Measured properties

Q: What formation enthalpy has been measured for AuCl3(H2O)2 (298.15 K)?
A: -170.9 kcal/mol.

Task: give the experimental result for BaS (291 K).
Answer: formation enthalpy -111.2 kcal/mol

Task: give the experimental result for MnSiO3 (298 K).
Answer: formation enthalpy -301.3 kcal/mol

Q: What formation enthalpy has been measured for Ce2O3 (298 K)?
A: -435 kcal/mol.

Q: What formation enthalpy has been measured for NiAl3 (orthorhombic)?
A: -38 kcal/mol.

Q: What formation enthalpy has been measured for BI3?
A: -11.3 kcal/mol.

Q: What formation enthalpy has been measured for TlSe (298 K)?
A: -14.65 kcal/mol.

Q: What formation enthalpy has been measured for BaBr2?
A: -172.4 kcal/mol.

Task: give the experimental result for MgZn (298 K).
Answer: formation enthalpy -4 kcal/mol

Q: What formation enthalpy has been measured for Al(OH)3 (precipitated, 291 K)?
A: -304.9 kcal/mol.

Q: What formation enthalpy has been measured for Li2BeF4 (298 K)?
A: -543.4 kcal/mol.

Task: give the experimental result for La2S3 (298 K).
Answer: formation enthalpy -306.8 kcal/mol

Task: give the experimental result for KMg3AlSi3O10F2 (fluorphlogopite, 298 K).
Answer: formation enthalpy -1498.1 kcal/mol

Task: give the experimental result for VOCl (FeOCl type, 298 K).
Answer: formation enthalpy -144 kcal/mol

Task: give the experimental result for Pr2O3 (298 K).
Answer: formation enthalpy -436.8 kcal/mol

Task: give the experimental result for NaCN.
Answer: formation enthalpy -22.6 kcal/mol